Experimental results

CoSi2 (293 K) | measured | microindentation hardness 552 kgf/mm²
TiC (load 30 g) | measured | microindentation hardness 2990 kgf/mm²
Cr3C2 (D5_10) | measured | microindentation hardness 1300 kgf/mm²
Ti5Si3 (hexagonal) | measured | microindentation hardness 986 kgf/mm²
Th7S12 (P63/m, Th7S12 type, 10 g load) | measured | microindentation hardness 433 kgf/mm²
ZrC (ceramic, as sintered, 12.6% porosity, 1.14 wt% free carbon) | measured | microindentation hardness 1900 kgf/mm²
TiN (load 50 g) | measured | microindentation hardness 1990 kgf/mm²
In0.823Ga0.177As (load 50 g, extrapolated to crack-free impressions) | measured | microindentation hardness 430 kgf/mm²
TiC (film, reactively evaporated, deposited at 1120 C, 298 K) | measured | microindentation hardness 4160 kgf/mm²
LaB6 (120 g load) | measured | microindentation hardness 2500 kgf/mm²
Se (amorphous, vitreous, above glass transition, 331 K) | measured | microindentation hardness 11 kgf/mm²
ScC (load 20 g) | measured | microindentation hardness 2720 kgf/mm²